Task: give the experimental result for Al2O3 (ceramic, commercial substrate grade).
Answer: linear thermal expansion coefficient 6 10⁻⁶/K

Task: give the experimental result for U (polycrystal, high purity, β-treated, 298 K).
Answer: linear thermal expansion coefficient 15 10⁻⁶/K

Task: give the experimental result for Cu0.787Ni0.213 (polycrystal, 293 to 383 K).
Answer: linear thermal expansion coefficient 16 10⁻⁶/K

Task: give the experimental result for Fe82B18 (amorphous, at Curie temperature, stress relieved at 620 K, 590 K).
Answer: linear thermal expansion coefficient 2 10⁻⁶/K

Task: give the experimental result for CaCO3 (along a, 298 to 873 K).
Answer: linear thermal expansion coefficient -6 10⁻⁶/K

Task: give the experimental result for LaNbO4 (C2/c, fergusonite, Mg-doped, from unit cell expansion, 298 to 763 K).
Answer: linear thermal expansion coefficient 18 10⁻⁶/K

Q: What linear thermal expansion coefficient has been measured for Pu (193 K)?
A: 41 10⁻⁶/K.

Q: What linear thermal expansion coefficient has been measured for Al (commercial wire, typical value)?
A: 24 10⁻⁶/K.